Measured properties

## Fe0.91Cr0.09 (Im-3m, ferrite (bcc))
Lab-measured results
Curie temperature: 1025 K

## Lu3Fe5O12 (Ia-3d, garnet)
Lab-measured results
Curie temperature: 549 K

## MnFe2O4 (spinel)
Lab-measured results
Curie temperature: 570 K

## Fe2P0.9B0.1
Lab-measured results
Curie temperature: 391 K

## HoFe10Mo2 (I4/mmm, ThMn12 type)
Lab-measured results
Curie temperature: 345 K

## Dy0.8Er0.2Al2 (in a field of 19 kOe)
Lab-measured results
Curie temperature: 61 K

## Pt3Mn (Pm-3m, Cu3Au type, atomically ordered)
Lab-measured results
Curie temperature: 425 K

## Fe0.513Co0.487
Lab-measured results
Curie temperature: 1253 K

## Pr0.5Sr0.4Ba0.1MnO3
Lab-measured results
Curie temperature: 250 K

## VNb3S6
Lab-measured results
Curie temperature: 55 K

## LaBiMn1.5Ni0.5O6 (disordered perovskite)
Lab-measured results
Curie temperature: 75 K

## ErRh4B4
Lab-measured results
Curie temperature: 1 K

## CoPt (Fm-3m, A1, disordered)
Lab-measured results
Curie temperature: 850 K

## MnBi (P63/mmc, low-temperature phase (LTP), coincides with structural transition to Mn1.08Bi on heating)
Lab-measured results
Curie temperature: 628 K

## Co0.75Fe0.25S2 (approximate)
Lab-measured results
Curie temperature: 140.7 K

## Sm0.8Sr0.2MnO3
Lab-measured results
Curie temperature: 90 K

## Ti0.72Fe2.28O4 (Fd-3m, spinel, ferrimagnetic Néel temperature)
Lab-measured results
Curie temperature: 352 K

## Yb3Fe5O12 (Ia-3d, garnet, ferrimagnetic Neel temperature)
Lab-measured results
Curie temperature: 548 K

## CdCr2Se4
Lab-measured results
Curie temperature: 127.67 K

## Ti9Fe2Ru18B8
Lab-measured results
Curie temperature: 200 K

## Dy0.5Er0.5Al2
Lab-measured results
Curie temperature: 38.2 K

## Tb (P63/mmc, hcp, ferromagnetic to antiferromagnetic transition)
Lab-measured results
Curie temperature: 218 K

## Ni74.8Ga25Fe0.2
Lab-measured results
Curie temperature: 41.3 K

## GdNi5
Lab-measured results
Curie temperature: 36 K

## Eu(NH2)2
Lab-measured results
Curie temperature: 5.4 K

## Pr0.67Sr0.33Mn0.9Fe0.1O3 (Pnma, ceramic, orthorhombic perovskite, in 500 Oe field)
Lab-measured results
Curie temperature: 136 K

## Pd0.93Gd0.07
Lab-measured results
Curie temperature: 3.4 K

## Nd3Fe62B14 (Im-3m)
Lab-measured results
Curie temperature: 481 K

## Cd0.7Fe1.3SnS4 (Fd-3m, spinel)
Lab-measured results
Curie temperature: 123 K

## La0.67Ba0.22Sr0.11Mn0.9Fe0.1O3
Lab-measured results
Curie temperature: 190.64 K

## ThCo2Ge2 (I4/mmm, polycrystal, ThCr2Si2 type, Co moments)
Lab-measured results
Curie temperature: 120 K

## Tb3Fe5O12
Lab-measured results
Curie temperature: 553 K